Values from experiment

composition, source, optical gap [eV]
"ZnO (film, approximate, polycrystalline film)", experimental, 3.2
IrS2 (298 K), experimental, 0.9
"Cu2O (film, 10 wt% Co-doped, SILAR-grown)", experimental, 2.47
"As (amorphous, bulk, vapour transported in hydrogen, 300 K)", experimental, 1.4
"Bi2Te3 (approximate value, indirect edge, optical transmission, in the basal plane, 300 K)", experimental, 0.14
ZrO2 (approximate), experimental, 5.7
"CdS (film, grown in 0.077 T field, 85 °C bath, possibly sulfur deficient)", experimental, 2.48
"Li2WO4 (direct allowed Tauc fit, UV-Vis Kubelka-Munk Tauc plot)", experimental, 4.1
"AgInO2 (film, 3.3e+20 carriers per cm³, delafossite, direct allowed, approximate, Sn doped, n-type, optical transmission, 298 K)", experimental, 4.1
"MoTe2 (P63/mmc, 2H, slightly Te-deficient, MoTe2-x with x 0.01-0.1)", experimental, 1.1
"MnSe (Fm-3m, α, B1)", experimental, 2.5
Cd4P2Cl3 (UV-visible absorption), experimental, 2.21